Laboratory data

Q: What isomer shift has been measured for IrMnSn (relative to BaSnO3 source at room temperature, for Sn, 293 K)?
A: 1.47 mm/s.

Task: give the experimental result for SnSO4 (relative to SnO2, for Sn).
Answer: isomer shift 3.99 mm/s

Q: What isomer shift has been measured for ErFe4B (against 166Ho source in Y0.6Ho0.4H2, for Er, 4.2 K)?
A: 0.37 mm/s.

Q: What isomer shift has been measured for Fe0.7Mn0.212Al0.075C0.01Cu0.003 (polycrystal, fcc austenite, relative to alpha-Fe, singlet fit, for Fe, 298 K)?
A: -0.06 mm/s.